Experimental results

Measurements on VO2 yield a Curie-Weiss temperature of -720 K.

By experiment, one obtains for MnNb2O6 (columbite, mean of three axes, fit above 50 K) a Curie-Weiss temperature of -18 K.

Measurements on Mn0.3NbS2 (from data above 100 K) yield a Curie-Weiss temperature of 58 K.

By experiment, one obtains for Mg0.98Cr2O3.98 (fit 150-300 K) a Curie-Weiss temperature of -408 K.

Measurements on YbPd2Si2 yield a Curie-Weiss temperature of -38 K.

Measurements on EuOs4As12 (Im-3, filled skutterudite) yield a Curie-Weiss temperature of 9.7 K.

By experiment, one obtains for Fe0.2Co0.8Ti a Curie-Weiss temperature of -42 K.

By experiment, one obtains for CoCl2(H2O)2 (along c) a Curie-Weiss temperature of -29 K.

By experiment, one obtains for Pr2B5 (monoclinic) a Curie-Weiss temperature of 14 K.

By experiment, one obtains for HoNiGe (Pnma, TiNiSi type) a Curie-Weiss temperature of -2.6 K.

By experiment, one obtains for CoO (NaCl type) a Curie-Weiss temperature of -330 K.

By experiment, one obtains for MgNi1.8Zn0.2 (P63/mmc, MgNi2 type, from interpolated susceptibility data, 81-293 K, no diamagnetic correction) a Curie-Weiss temperature of -188 K.

Measurements on Fe0.813Al0.187 (Curie-Weiss fit between 1350 and 1500 K) yield a Curie-Weiss temperature of 1044 K.

By experiment, one obtains for Ni0.6088Cu0.3208Si0.0704 (fcc, modified Curie-Weiss fit with Pauli term) a Curie-Weiss temperature of 17 K.

Measurements on NdMnGa (Fd-3m, MgCu2 type) yield a Curie-Weiss temperature of -11 K.

Measurements on PrMnO3 (antiferromagnetic sample with about 4% Mn4+) yield a Curie-Weiss temperature of 5 K.

By experiment, one obtains for Pb0.967Gd0.033Te (Curie-Weiss fit with diamagnetic host term) a Curie-Weiss temperature of -1.7 K.

Measurements on MnO (NaCl type) yield a Curie-Weiss temperature of -610 K.

By experiment, one obtains for CoTi a Curie-Weiss temperature of -440 K.

Measurements on Fe0.05Co0.95Sb3 (skutterudite, nominal Fe content) yield a Curie-Weiss temperature of -3.54 K.

By experiment, one obtains for Tb2O1.6F0.4Bi (polycrystal, nominal 20% F on O site) a Curie-Weiss temperature of -25.1 K.

Measurements on Ba0.67Sr0.33LaMnTiO6 yield a Curie-Weiss temperature of 130 K.

Measurements on SrRu0.85Ti0.15O3 (polycrystal) yield a Curie-Weiss temperature of 156.6 K.

By experiment, one obtains for NdCo2Ge2 a Curie-Weiss temperature of -5.5 K.

By experiment, one obtains for PrN (Fm-3m, NaCl type) a Curie-Weiss temperature of -11 K.

By experiment, one obtains for DyP (Fm-3m, NaCl type) a Curie-Weiss temperature of 8 K.

Measurements on AgFe3(SO4)2(OH)6 (jarosite) yield a Curie-Weiss temperature of -798 K.

Measurements on Gd (P63/mmc, hcp) yield a Curie-Weiss temperature of 317 K.

Measurements on Mn3N2 yield a Curie-Weiss temperature of -1070 K.

By experiment, one obtains for Mn3Ge2 a Curie-Weiss temperature of 300 K.

By experiment, one obtains for Eu3O4 a Curie-Weiss temperature of 7 K.

By experiment, one obtains for Dy (polycrystalline average) a Curie-Weiss temperature of 151 K.